Q: What Debye temperature has been measured for NbC0.83 (Fm-3m, B1 (NaCl type), calorimetric)?
A: 521 K.

Q: What Debye temperature has been measured for CuGaS2 (I-42d, T to 0 K limit)?
A: 356 K.

Task: give the experimental result for Ir (Debye fit near T = 0.3 theta, calorimetric).
Answer: Debye temperature 290 K

Task: give the experimental result for LuCo3B2 (calorimetric).
Answer: Debye temperature 476 K

Q: What Debye temperature has been measured for Ar (solid, low-temperature limit)?
A: 94 K.

Task: give the experimental result for Cr (Debye fit near T/theta = 0.3, calorimetric).
Answer: Debye temperature 430 K

Task: give the experimental result for La2Te3 (I-43d, Th3P4 type, from heat capacity at 70 K, calorimetric, 70 K).
Answer: Debye temperature 190 K

Q: What Debye temperature has been measured for I2 (from data near half the Debye temperature, calorimetric)?
A: 105 K.

Task: give the experimental result for Y.
Answer: Debye temperature 218 K

Q: What Debye temperature has been measured for Ca (low-temperature limit, calorimetric)?
A: 229 K.

Q: What Debye temperature has been measured for Mg3Cd (from liquid-helium-range heat capacity, calorimetric)?
A: 290 K.

Q: What Debye temperature has been measured for Li2Pt3B (P4332, cubic, low-temperature fit above Tc, calorimetric)?
A: 228 K.

Q: What Debye temperature has been measured for Si (from sound speed and density at standard temperature and pressure, elastic)?
A: 625 K.

Q: What Debye temperature has been measured for Fe (Im-3m, bcc, calorimetric)?
A: 432 K.

Task: give the experimental result for Fe (calorimetric, 298 K).
Answer: Debye temperature 460 K

Task: give the experimental result for ZrNi2Al (Fm-3m, Heusler).
Answer: Debye temperature 276 K

Q: What Debye temperature has been measured for La1.85Ba0.15CuO4 (recalculated for seven atoms per formula; oxygen content 4-y, calorimetric)?
A: 359 K.

Q: What Debye temperature has been measured for Sn (from elastic constants, elastic)?
A: 202 K.

Task: give the experimental result for Cd (hcp, elastic, 0 K).
Answer: Debye temperature 213 K

Task: give the experimental result for Cs (low temperature).
Answer: Debye temperature 40 K

Q: What Debye temperature has been measured for NaCl (from low-temperature heat capacity, calorimetric)?
A: 308 K.

Q: What Debye temperature has been measured for Ti (fitted from about one third of Debye temperature up to it, resistivity)?
A: 342 K.

Q: What Debye temperature has been measured for Zn (hcp)?
A: 327 K.

Q: What Debye temperature has been measured for Ce0.75Fe3CoSb12 (Im-3, skutterudite, over 95% dense, elastic, 298 K)?
A: 312 K.

Task: give the experimental result for W (effective value at T near half the Debye temperature, calorimetric).
Answer: Debye temperature 315 K

Q: What Debye temperature has been measured for Fe7Se8?
A: 248 K.

Task: give the experimental result for Rh (from data near half the Debye temperature, calorimetric).
Answer: Debye temperature 350 K

Task: give the experimental result for Si (below 5 K, doped ingot before irradiation, calorimetric).
Answer: Debye temperature 658 K

Task: give the experimental result for Au (from specific heat between 1/2 and 3/4 of the Debye temperature, calorimetric).
Answer: Debye temperature 185 K

Q: What Debye temperature has been measured for Sn17Zn7P22I8 (inverse clathrate, fit with two additional Einstein modes, calorimetric)?
A: 240 K.

Task: give the experimental result for K (low-temperature limit, calorimetric).
Answer: Debye temperature 90.6 K

Task: give the experimental result for InPt3 (Pm-3m, Cu3Au type, extrapolated to 0 K, calorimetric).
Answer: Debye temperature 272 K